Q: What unit cell has been measured for CoSb2O6 (P42/mnm, trirutile)?
A: a = 4.65 Å, c = 9.276 Å.

Task: give the experimental result for Mo46Co54 (R-3m, μ).
Answer: unit cell a = 4.762 Å, c = 25.615 Å

Task: give the experimental result for ZrO2 (P42/nmc, tetragonal, along a, 298 K).
Answer: unit cell a = 3.596 Å

Q: What unit cell has been measured for TlClO3 (R3m, G0_7)?
A: a = 6.06 Å, c = 8.15 Å.

Task: give the experimental result for La0.5Ca0.25MnO3 (ceramic, orthorhombic perovskite, 298 K).
Answer: unit cell a = 5.47 Å, b = 7.752 Å, c = 5.456 Å

Q: What unit cell has been measured for K3VO4 (I-42m, powder, β)?
A: a = 5.93 Å, c = 8.11 Å.

Q: What unit cell has been measured for YMn2Ge2 (CeAl2Ga2 type)?
A: a = 3.995 Å, c = 10.886 Å.

Q: What unit cell has been measured for KH2PO4 (I-42d, tetragonal, paraelectric, F-centred cell (F-4d2 setting of I-42d), 126 K)?
A: a = 10.48 Å, c = 6.9 Å.

Q: What unit cell has been measured for YbSF (P63/mmc, powder, hexagonal β)?
A: a = 3.99 Å, c = 16.39 Å.

Q: What unit cell has been measured for Tl4PbSe3 (tetragonal)?
A: a = 8.535 Å.

Q: What unit cell has been measured for Mn2VGa (Fm-3m, L21, 298 K)?
A: a = 5.905 Å.

Task: give the experimental result for Pb2(SeO4)(SO4) (olsacherite, orthorhombic).
Answer: unit cell a = 8.42 Å, b = 10.96 Å, c = 7 Å